## Cr3As2 (earlier measurement, for Cr)
Measured results
effective paramagnetic moment: 2.3 μB

## HCrO2 (powder, for Cr, 66 to 530 K)
Measured results
effective paramagnetic moment: 3.93 μB

## Pr0.75Dy0.25Ni2B2C (average per rare-earth atom)
Measured results
effective paramagnetic moment: 5.93 μB

## GdPt2Si2 (for Gd)
Measured results
effective paramagnetic moment: 8.14 μB

## YCo3.5Cu0.5B (for Co)
Measured results
effective paramagnetic moment: 1.98 μB

## MnCl2(H2O)4 (monoclinic, for Mn)
Measured results
effective paramagnetic moment: 5.94 μB

## U3As4 (I-43d, Th3P4 type, for U)
Measured results
effective paramagnetic moment: 2.94 μB

## UAuCu4 (F-43m, polycrystal, AuBe5 type, Curie-Weiss fit above 150 K, for U)
Measured results
effective paramagnetic moment: 3.19 μB

## Mn0.25NbS2 (fit above 650-700 K, for Mn)
Measured results
effective paramagnetic moment: 6.09 μB

## CuSO4(H2O)5 (for Cu)
Measured results
effective paramagnetic moment: 1.95 μB

## HoAu (Pm-3m, CsCl type, for Ho)
Measured results
effective paramagnetic moment: 10.5 μB

## TbAl2 (Fd-3m, C15, for Tb)
Measured results
effective paramagnetic moment: 9.81 μB

## TmSe0.45Te0.55 (for Tm)
Measured results
effective paramagnetic moment: 4.51 μB

## LiVO1.9F0.1 (polycrystal, rhombohedral, low-temperature phase, fit below 400 K with constant term, for V)
Measured results
effective paramagnetic moment: 0.42 μB

## GdCo0.4Si1.6 (P6/mmm, AlB2 type, for Gd)
Measured results
effective paramagnetic moment: 9 μB

## SmMn6Ge6 (for Mn)
Measured results
effective paramagnetic moment: 3.09 μB